Reported measurements

Experiment gives Si (rhombohedral, to body-centred cubic bc8, on pressure release, reversible) a transition pressure of 2 GPa.
Experiments find that CaB2(SiO4)2 (Pnma, danburite, to danburite-II with five-coordinated Si, approximate, on compression) has a transition pressure of 23 GPa.
Experiment gives ZnS (sphalerite or wurtzite to halite structure, 298 K) a transition pressure of 15 GPa.
Experiments find that Cs (II, to Cs III, increasing pressure, 298 K) has a transition pressure of 4.25 GPa.
Experiments find that NiF2 (P42/mnm, powder, tetragonal rutile, to orthorhombic Pnnm, continuous transition) has a transition pressure of 1.83 GPa.
Experiment gives BaO (Fm-3m, halite, to NiAs structure, 298 K) a transition pressure of 10 GPa.
Experiment gives Si (P63/mmc, hcp, to fcc, 300 K) a transition pressure of 79 GPa.
Experiment gives Hg0.93Mn0.07S (F-43m, sphalerite, to cinnabar, on loading) a transition pressure of 2.44 GPa.